Experimental results

compound	unit cell (measured)
Cr3C2 (oP20)	a = 5.53 Å
NbB (orthorhombic)	b = 8.713 Å
Al3Ti (I4/mmm, tetragonal)	c = 8.61 Å
Lu2S3 (R-3c, ε, Al2O3 structure)	a = 6.722 Å, c = 18.16 Å
NaZr2P3O12 (powder, NASICON (NZP) type)	a = 8.8 Å, c = 22.8 Å
KSnOPO4	b = 6.539 Å
Sn (bct, 293 K)	a = 5.83 Å, c = 3.18 Å
Co1.6Zn0.4TiO4 (Fd-3m, ceramic, spinel)	a = 8.445 Å
Np (α, orthorhombic, 293 K)	a = 4.721 Å, b = 4.888 Å, c = 6.661 Å
K2SiGe (P-43n, powder)	a = 12.677 Å
ThHg3 (hexagonal)	a = 3.364 Å, c = 4.907 Å
CsAlBP2O8(OH) (monoclinic)	a = 9.208 Å, b = 8.696 Å, c = 9.469 Å
MnO(OH) (groutite, Pbnm setting)	a = 4.56 Å, b = 10.7 Å, c = 2.85 Å
NiIn2S4 (Fd-3m, spinel)	a = 10.464 Å
C23.3ErCl3.1 (stage 3 graphite intercalation compound, c-axis identity period (layer repeat))	c = 16.35 Å
La0.95Sr0.05FeO3 (powder)	a = 5.555 Å, b = 7.845 Å, c = 5.553 Å
ThAl2 (P6/mmm, C32)	a = 4.412 Å, c = 4.173 Å
CdBi2S4 (pavonite homologue N=3)	a = 13.1 Å, b = 3.98 Å, c = 14.61 Å
K3Mn2Cl7 (tetragonal)	a = 5.027 Å, c = 25.325 Å
Na3(UO2)2F7(H2O)6	a = 6.997 Å, b = 7.176 Å, c = 8.63 Å
ZnAl2S4 (P63mc, β', 298 K)	a = 3.764 Å, c = 6.142 Å
NaTaO3 (P4/mbm, powder, tetragonal perovskite, sol-gel, 50 nm crystallites)	a = 5.508 Å, c = 3.882 Å
SrCo0.7Al0.1Fe0.2O2.66 (Pm-3m, ceramic, cubic perovskite, slow cooled)	a = 3.873 Å
Ti4AlN3 (hexagonal, 1008 K)	a = 3.01 Å, c = 23.522 Å